composition & method & unit cell \\
\hline
BaC2 (I4/mmm, CaC2 type) & experiment & a = 4.41 Å, c = 7.07 Å \\
Ce0.9Gd0.1Mn0.05O2 (Fm-3m, fluorite, oxygen-deficient, O2-delta) & experiment & a = 5.386 Å \\
NaCl (equals 2d spacing of (200)) & experiment & a = 5.641 Å \\
Mg0.3Mn0.7Fe2O4 & experiment & a = 8.45 Å \\
Ca2Al2(OH)10(H2O)3 (C2AH8, AFm phase, hexagonal cell) & experiment & a = 5.784 Å \\
Ba7.96Ga15.48In0.46Sn30.06 (I-43m, 3.2e+19 carriers per cm³, type-VIII clathrate, n-type, 300 K) & experiment & a = 11.622 Å \\
AsI3 (R-3, BiI3 type) & experiment & a = 7.187 Å \\
CeAu0.25Ga3.75 (I4/mmm, BaAl4 type) & experiment & a = 4.364 Å, c = 10.134 Å \\
CrCsHP3O10 & experiment & a = 11.742 Å, b = 4.975 Å, c = 8.86 Å \\
Bi0.6667Cu3Ti3.76O11.52 (Im-3, ceramic) & experiment & a = 7.42 Å \\
Ca(Al0.5Nb0.5)O3 (perovskite, monoclinic) & experiment & a = 3.81 Å, b = 3.8 Å, c = 3.81 Å \\
SrPd2Sb2 (P4/nmm, polycrystal, CaBe2Ge2 type, high-Tc (1.9 K) superconducting phase, minor impurity phase present, along a, 298 K) & experiment & a = 4.637 Å \\
Pr2SiO4Te (β, monoclinic) & experiment & a = 9.899 Å, b = 6.48 Å, c = 8.707 Å \\
Nd0.1Gd0.26Ca0.528Sr0.112MnO3 (polycrystal, orthorhombic) & experiment & a = 5.355 Å, b = 5.364 Å, c = 7.58 Å \\
RbCuCl3 (P63/mmc, powder, α, 390 K) & experiment & a = 6.978 Å, c = 6.156 Å \\
Tb4Th5S16 (monoclinic, B-centred cell) & experiment & a = 16.27 Å, b = 10.6 Å, c = 13.69 Å \\
Ni3Sn4 (Ni3Sn4 type, in Ni-P-Sn sample annealed at 200 °C) & experiment & b = 4.059 Å \\
Ti3Sb (Pm-3n, A15) & experiment & a = 5.22 Å \\
Mg(AsO3OH)(H2O)4 (brassite) & experiment & a = 7.472 Å, b = 10.89 Å, c = 16.585 Å \\
CrB (orthorhombic) & experiment & a = 2.969 Å \\
BiFe0.98Mn0.02O3 (film, Pnma, nominal composition, coexisting with R3c phase) & experiment & a = 5.6 Å, b = 16.01 Å, c = 11.28 Å \\
K2(UO2)2(VO4)2(H2O)3 (carnotite) & experiment & a = 10.47 Å, b = 8.41 Å, c = 6.91 Å \\
Sr4Ru3O10 & experiment & a = 3.9 Å, c = 28.573 Å \\
K3TlCl6(H2O)2 (S3_1) & experiment & a = 15.87 Å, c = 18.05 Å \\